Experiments find that SnCl2 (298.15 K) has a heat capacity of 78.05 J/(mol K). Experiments find that MnAs (ferromagnetic state, below the transition, 301 K) has a heat capacity of 66.2 J/(mol K). Experiments find that CsBr (Pm-3m, CsCl structure, 300 K) has a heat capacity of 51.8 J/(mol K). Experiments find that Li3N has a heat capacity of 76 J/(mol K). Experiment gives SnS (298 K) a heat capacity of 45 J/(mol K). Experiments find that Si3N4 (298 K) has a heat capacity of 99.87 J/(mol K). Experiment gives Ce (fcc) a heat capacity of 26.3 J/(mol K). Experiments find that Pd (298 K) has a heat capacity of 26.5 J/(mol K). Experiment gives Pt (average specific heat) a heat capacity of 25.4 J/(mol K). Experiments find that Se (black, 298 K) has a heat capacity of 25.363 J/(mol K). Experiment gives Ni (293.15 K) a heat capacity of 24.2 J/(mol K). Experiments find that Al (fcc, 99.996% purity, 293 K) has a heat capacity of 24.3 J/(mol K). Experiments find that P (298 K) has a heat capacity of 22.9 J/(mol K). Experiments find that Tm (293 K) has a heat capacity of 26.03 J/(mol K). Experiment gives NaAlSiO4 (nepheline (I), 298.15 K) a heat capacity of 115.81 J/(mol K). Experiment gives VO (298.15 K) a heat capacity of 45.51 J/(mol K). Experiments find that C (Fd-3m, diamond) has a heat capacity of 6.081 J/(mol K). Experiment gives C (graphite, 298 K) a heat capacity of 8.79 J/(mol K). Experiment gives Pb (Fm-3m, fcc, 298.15 K) a heat capacity of 26.44 J/(mol K). Experiments find that La has a heat capacity of 28 J/(mol K). Experiments find that Mg2SiO4 (corrected for uncombined MgO, 295 K) has a heat capacity of 117.4 J/(mol K). Experiment gives MnFe2O4 (298 K) a heat capacity of 149.22 J/(mol K). Experiment gives Si3N4 (ceramic, sintered, 296 K) a heat capacity of 99.4 J/(mol K). Experiments find that Al2SiO4F2 (topaz) has a heat capacity of 160 J/(mol K).